composition	melting point (experimental) [°C]
CuSbS2 (chalcostibite, approximate)	540
Sr2ZnGe2OS6 (tetragonal, congruent)	1030